Values from experiment

Q: What Vickers hardness has been measured for Ta (polycrystal, annealed bulk)?
A: 87 kgf/mm².

Task: give the experimental result for Mo (Im-3m, bcc, 100 g load).
Answer: Vickers hardness 172 kgf/mm²

Task: give the experimental result for Ta (polycrystal, arc-melted ingot, as cast, 1073 K).
Answer: Vickers hardness 37 kgf/mm²

Q: What Vickers hardness has been measured for W (fine-grained)?
A: 360 kgf/mm².